Measured properties

Pb2Zn2Fe5(AsO4)5O4 (jamesite) was studied experimentally, and its unit cell equals a = 5.622 Å, b = 9.593 Å, c = 10.279 Å.
As measured, Sm6CoGe2S14 (hexagonal) is found to have a unit cell of c = 5.747 Å.
ZnNa0.79K0.21PO4 (P63) was studied experimentally, and its unit cell equals a = 17.609 Å, c = 8.112 Å.
As measured, LiGa (Fd-3m, NaTl type, 300 K) is found to have a unit cell of a = 6.22 Å.
Be(OH)2 (orthorhombic C31) was studied experimentally, and its unit cell equals a = 4.639 Å, b = 7.071 Å, c = 4.548 Å.
Ca(UO2)2(PO4)2(H2O)11 (I4/mmm, autunite, water content 10-12 H2O) was studied experimentally, and its unit cell equals a = 6.99 Å, c = 20.63 Å.
Ge (Fd-3m, powder, diamond cubic (cF8-C), secondary phase in Tm-Li-Ge alloy) was studied experimentally, and its unit cell equals a = 5.652 Å.
Ru (P63/mmc, hcp, along c) was studied experimentally, and its unit cell equals c = 4.282 Å.